Researchers measured BaSO4 (Pnma, barite, 298 to 1158 K) and found that its volume thermal expansion coefficient is 63.7 10⁻⁶/K. When Al (600 K) is measured, the volume thermal expansion coefficient is 85 10⁻⁶/K. When MgSiO3 (Pnma, perovskite) is measured, the volume thermal expansion coefficient is 32 10⁻⁶/K. When CO2 (Pa-3, 200 K) is measured, the volume thermal expansion coefficient is 870 10⁻⁶/K. Researchers measured Mg2Si2O6 (Pbcn, protoenstatite, mean, above 1080 C) and found that its volume thermal expansion coefficient is 39.4 10⁻⁶/K. Researchers measured RbBr and found that its volume thermal expansion coefficient is 114 10⁻⁶/K. When W (three times linear coefficient, 293 K) is measured, the volume thermal expansion coefficient is 13.32 10⁻⁶/K. When KBr (303 to 348 K) is measured, the volume thermal expansion coefficient is 120 10⁻⁶/K. When Fe (293 K) is measured, the volume thermal expansion coefficient is 35 10⁻⁶/K. When NaBr (89 to 194 K) is measured, the volume thermal expansion coefficient is 107 10⁻⁶/K. Researchers measured Nd (P63/mmc, α, double close-packed hexagonal, 297 K) and found that its volume thermal expansion coefficient is 28.7 10⁻⁶/K. When Sn is measured, the volume thermal expansion coefficient is 68.4 10⁻⁶/K.